Laboratory data

Cu5FeS4 (bornite, S 2p, sulfide S2-, unleached ore mineral, for S) by measurement -> core-level binding energy 161.6 eV
Pt2Si (4f, for Pt) by measurement -> core-level binding energy 72.5 eV
Zn (2s1/2, for Zn) by measurement -> core-level binding energy 1194 eV
S (2p1/2, relative to valence band top, for S) by measurement -> core-level binding energy 163.6 eV
Li (1s, for Li) by measurement -> core-level binding energy 54.8 eV
Cr(OH)3 (2p3/2, for Cr) by measurement -> core-level binding energy 577.4 eV
Ir (4s, for Ir) by measurement -> core-level binding energy 691.1 eV
Tb(OH)3 (3d5/2, relative to vacuum level, for Tb) by measurement -> core-level binding energy 1248.9 eV